Reported measurements

## Os (hexagonal)
Measured results
Debye temperature: 400 K

## Ta (bcc)
Measured results
Debye temperature: 240 K

## Th (Fm-3m, fcc, calorimetric)
Measured results
Debye temperature: 140 K

## Ge (low-temperature limit T to 0, from elastic data, elastic)
Measured results
Debye temperature: 374 K

## HfC (per gram-atom of alloy, elastic)
Measured results
Debye temperature: 553 K

## Kr (solid, calorimetric)
Measured results
Debye temperature: 71.9 K

## Tl (from data near half the Debye temperature, calorimetric)
Measured results
Debye temperature: 90 K

## Cu (Fm-3m, fcc, low-temperature limit (T to 0 K), calorimetric)
Measured results
Debye temperature: 344.5 K

## Tl (limit T to 0 K, calorimetric)
Measured results
Debye temperature: 78 K

## Nb0.6Rh0.4 (P42/mnm, σ, 0 K)
Measured results
Debye temperature: 329 K

## Ba8Cd7.6Ge38.4 (type-I clathrate, calorimetric)
Measured results
Debye temperature: 230 K

## Hf (hcp (α), 298 K)
Measured results
Debye temperature: 213 K

## Ba8Cu5Si41 (Pm-3n, clathrate type-I, diffraction)
Measured results
Debye temperature: 456 K

## KCl (Fm-3m, NaCl type, diffraction, 298 K)
Measured results
Debye temperature: 218 K

## Mg2SiO4 (forsterite)
Measured results
Debye temperature: 759 K

## Au (low-temperature value, T < theta/100, calorimetric)
Measured results
Debye temperature: 162 K

## TiNi2Al (Heusler)
Measured results
Debye temperature: 411 K

## C (amorphous, amorphous carbon, elastic)
Measured results
Debye temperature: 338 K

## Au (bulk sample, X-ray Debye temperature, diffraction)
Measured results
Debye temperature: 177 K

## Ar (solid, low-temperature limit, from T^3 law, calorimetric)
Measured results
Debye temperature: 93 K

## Te (low-temperature limit, near 0 K, calorimetric)
Measured results
Debye temperature: 153 K

## Ti0.55Nb0.45 (read from smoothed curve through measured alloy data, calorimetric)
Measured results
Debye temperature: 229 K

## Ti0.618Nb0.361Mn0.021 (Im-3m, bcc, beta-annealed and quenched, calorimetric)
Measured results
Debye temperature: 243 K

## V0.97Fe0.03O2 (from Cp at 50-100 K using Debye function tables, calorimetric, 50 to 100 K)
Measured results
Debye temperature: 750 K

## Cr2O3 (calorimetric)
Measured results
Debye temperature: 600 K

## Ti (fit to 10-300 K data, corrected from isotope to natural element)
Measured results
Debye temperature: 420 K

## Sn (gray)
Measured results
Debye temperature: 212 K

## Ag (value at absolute zero)
Measured results
Debye temperature: 228 K

## CdSb (80 K)
Measured results
Debye temperature: 180 K

## Zn (P63/mmc, hcp, low-temperature value, electronic part subtracted, calorimetric)
Measured results
Debye temperature: 316 K

## Ag (fit of Debye model to heat capacity, calorimetric)
Measured results
Debye temperature: 215 K

## Ni45Co5Mn36.5In13.5 (martensite (M phase), calorimetric)
Measured results
Debye temperature: 361 K